| formula | density [g/cm³], experimental |
|---|---|
| Ca(UO2)2(SiO3(OH))2(H2O)5 (uranophane-beta) | 3.9 |
| Cu5FeS4 (bornite, approximate specific gravity of mineral) | 5.1 |
| Na6Pd(SO3)4(H2O)2 (I41/a) | 2.69 |
| Mg2Al4Si5O18 (cordierite) | 2.513 |
| (Na2O)1.29(Al2O3)11 (P63/mmc, beta alumina, calculated from X-ray cell) | 3.25 |
| CrSi2 | 4.9 |
| TbN (cubic, theoretical density) | 9.57 |
| BeAl2O4 (theoretical (fully dense)) | 3.69 |
| Ca14Si24O58(OH)8(H2O)2 (P-3, truscottite) | 2.509 |
| FeTiO3 (R-3, ilmenite, 298 K) | 4.788 |
| S (orthorhombic (octahedral), specific gravity, given as a ratio to the prismatic form) | 2.07 |
| CsTiOAsO4 | 4.511 |
| Ba3NaSi2B6O13(OH)7 (garrelsite, calculated from lattice constants) | 3.73 |
| Ti5Si3 (hexagonal) | 4.3 |
| CuAl4(AsO4)2(OH)8(H2O)4 (polycrystal, ceruleite, massive, compact, clay-like natural mineral) | 2.803 |
| KAlSi3O8 (microcline, initial density before shock) | 2.56 |
| PbSnS2 (teallite) | 6.4 |
| As2S3 (auripigment (orpiment)) | 3.49 |
| Y2O3 (cubic) | 5.01 |
| Pt (fcc, 298 K) | 21.44 |
| Fe2(SO4)3(H2O)9 (coquimbite) | 2.11 |
| Nb (298 K) | 8.58 |
| GeSeTe (α) | 5.6 |
| Pb2Al0.5Sb1.5O6.5 (powder, cubic, calculated from X-ray cell) | 8.45 |
| Si (theoretical full density) | 2.33 |
| F2 (solid) | 1.9 |
| Hf2TlC (211 MAX phase, theoretical density from lattice parameters) | 13.65 |
| AcF3 (LaF3 type, X-ray density from lattice constants) | 7.88 |
| SmFeO3 (Pnma, X-ray density) | 7.239 |
| SrAl3(PO4)(SO4)(OH)6 (R-3m, svanbergite) | 3.22 |
| CaFeSi2O6 (C2/c, hedenbergite, calculated from X-ray cell) | 3.65 |
| MnGaF5(H2O)7 (orthorhombic) | 2.22 |